Measured properties

CdS (wurtzite, E1, 77 K) by measurement -> zone-centre TO phonon 243 cm⁻¹
CdTe (polycrystal, hot-pressed, single Lorentz oscillator frequency) by measurement -> zone-centre TO phonon 141 cm⁻¹
AlN (F-43m, zincblende) by measurement -> zone-centre TO phonon 655 cm⁻¹
ZnS0.33Se0.67 (Se-like (ZnSe-like) mode of two-mode mixed crystal) by measurement -> zone-centre TO phonon 211 cm⁻¹
CdSe (P63mc, wurtzite, A1 (E parallel to c)) by measurement -> zone-centre TO phonon 166 cm⁻¹
InP (zincblende) by measurement -> zone-centre TO phonon 304 cm⁻¹
BN (polycrystal, cubic, 298 K) by measurement -> zone-centre TO phonon 1060 cm⁻¹
PbF2 (Fm-3m, fluorite, infrared-active F1u mode) by measurement -> zone-centre TO phonon 102 cm⁻¹
CaO by measurement -> zone-centre TO phonon 295 cm⁻¹
LiCl (Fm-3m, film, NaCl structure, 200 K) by measurement -> zone-centre TO phonon 210 cm⁻¹
NaBr (300 K) by measurement -> zone-centre TO phonon 134 cm⁻¹
ZnS0.597Se0.403 (upper of two TO modes) by measurement -> zone-centre TO phonon 280 cm⁻¹
AlN (P63mc, wurtzite, E1) by measurement -> zone-centre TO phonon 671 cm⁻¹
AlSb (298 K) by measurement -> zone-centre TO phonon 319 cm⁻¹
AlN (P63mc, wurtzite, E1, zero-pressure value of linear fit) by measurement -> zone-centre TO phonon 669 cm⁻¹
InSb (cubic) by measurement -> zone-centre TO phonon 185 cm⁻¹